Laboratory data

formula & method & magnetic order \\
\hline
NiNb2O6 & experiment & antiferromagnetic \\
Eu3Sr3C60 (polycrystal, bcc) & experiment & ferromagnetic \\
Fe2O3 (γ (maghemite), spinel) & experiment & ferrimagnetic \\
FeO (below 200 K, Fe-deficient) & experiment & antiferromagnetic \\
Fe0.945O (wüstite) & experiment & antiferromagnetic \\
Fe79P13B8 (amorphous) & experiment & ferromagnetic \\
CuMnO2 (crednerite) & experiment & antiferromagnetic \\
Cr0.994Os0.006 & experiment & antiferromagnetic \\
PrVO3 (distorted perovskite, C-type V order) & experiment & antiferromagnetic \\
Mn0.25TaS2 (P63/mmc) & experiment & ferromagnetic \\
CoO (face-centered cubic) & experiment & antiferromagnetic \\
FePt3 (disordered) & experiment & ferromagnetic \\